ZrTe5 by measurement -> melting point 505 °C
Ag4Hg3In6Te14 (tetragonal, congruent) by measurement -> melting point 670 °C
CsN3 by measurement -> melting point 310 °C
Te (approximate) by measurement -> melting point 450 °C
Nb5Si3 (β) by measurement -> melting point 2480 °C
PuC2 (incongruent, approximate) by measurement -> melting point 2250 °C
KBr by measurement -> melting point 723 °C
PbSiO3 (alamosite, monoclinic) by measurement -> melting point 766 °C
TbI3 (hexagonal) by measurement -> melting point 957 °C
CrSi2 (hexagonal) by measurement -> melting point 1570 °C
P(NCO)3 by measurement -> melting point -2 °C
Co0.51Al0.49 (Pm-3m, B2) by measurement -> melting point 1645 °C
Al2O3 (R-3c, α) by measurement -> melting point 2043 °C
Ni3Al (Pm-3m, L1_2) by measurement -> melting point 1373 °C
Cl2 (solid) by measurement -> melting point -102 °C
NbN by measurement -> melting point 2200 °C
Cs2Hg6Se7 (tetragonal, congruent) by measurement -> melting point 556 °C
Ir by measurement -> melting point 2443 °C
U4Sb3 by measurement -> melting point 1799 °C
Ag by measurement -> melting point 955 °C
Mn (99.99% Mn) by measurement -> melting point 1244 °C
SrMoO4 by measurement -> melting point 1460 °C
Cu(NO3)2 by measurement -> melting point 256 °C
EuF2 (cubic) by measurement -> melting point 1380 °C
Cs2O2 by measurement -> melting point 594 °C
Ga2Se3 (β, wurtzite) by measurement -> melting point 1020 °C
LiF (rock-salt) by measurement -> melting point 848 °C
PbO (in air) by measurement -> melting point 886 °C
YBr3 (R-3, FeCl3 type) by measurement -> melting point 904 °C
CsCl by measurement -> melting point 625 °C
Hg3Se2Cl2 (cubic, congruent) by measurement -> melting point 600 °C
Mn2P by measurement -> melting point 1327 °C